Q: What refractive index has been measured for KCl (Fm-3m, at 10018.4 nm, rock-salt, 288 K)?
A: 1.4567.

Task: give the experimental result for Nb (at 633 nm).
Answer: refractive index 2.82

Task: give the experimental result for PbSO4 (at 589 nm, anglesite, greatest principal value).
Answer: refractive index 1.89

Task: give the experimental result for As2S3 (at 620 nm, monoclinic, middle principal value).
Answer: refractive index 2.8

Q: What refractive index has been measured for BaAl2Si2O8 (at 589 nm, paracelsian, least principal value)?
A: 1.5702.

Q: What refractive index has been measured for AlO(OH) (at 589 nm, diaspore, anisotropic crystal)?
A: 1.72.

Task: give the experimental result for ZrTe2 (at 589 nm, middle principal value).
Answer: refractive index 3.13

Task: give the experimental result for KH2PO4 (at 546.1 nm).
Answer: refractive index 1.51

Task: give the experimental result for Sr(NO3)2 (Pa-3, at 589 nm, cubic).
Answer: refractive index 1.5665

Q: What refractive index has been measured for C (Fd-3m, at 546 nm, diamond, 293 K)?
A: 2.4235.

Task: give the experimental result for AlPO4(H2O)2 (at 589 nm, metavariscite, greatest principal value).
Answer: refractive index 1.582

Q: What refractive index has been measured for Sr2SiO4 (Pnma, at 589 nm, orthorhombic, middle principal value)?
A: 1.732.

Task: give the experimental result for UF3Cl (at 589 nm, monoclinic, least principal value).
Answer: refractive index 1.725

Task: give the experimental result for TiO2 (film, at 700 nm, evaporated layer).
Answer: refractive index 2.69

Task: give the experimental result for PbMoO4 (I41/a, at 1500 nm, in the basal plane).
Answer: refractive index 2.2808

Task: give the experimental result for NaAlSi2O6(H2O) (at 589 nm, analcime, cubic).
Answer: refractive index 1.49

Task: give the experimental result for MgF2 (polycrystal, at 587.6 nm, hot-pressed).
Answer: refractive index 1.389

Q: What refractive index has been measured for CaSiO3 (at 589 nm, wollastonite, approximate, wollastonite and parawollastonite alike, middle principal value)?
A: 1.63.

Q: What refractive index has been measured for CaB2(SiO4)2 (at 589 nm, middle principal value)?
A: 1.633.

Task: give the experimental result for Hg2OCl (at 589 nm, terlinguaite, middle principal value).
Answer: refractive index 2.64

Task: give the experimental result for GaP (at 560 nm).
Answer: refractive index 3.45

Task: give the experimental result for TiO2 (n_infinity, electronic long-wavelength limit, along c).
Answer: refractive index 2.683

Q: What refractive index has been measured for CdSe (at 1529.5 nm, hexagonal, point group 6mm, along c)?
A: 2.5059.

Task: give the experimental result for Sb2O3 (at 589 nm, valentinite, orthorhombic).
Answer: refractive index 2.35